Values from experiment

Au (Fm-3m, fcc) by measurement -> bulk modulus 175 GPa
Sm by measurement -> bulk modulus 38 GPa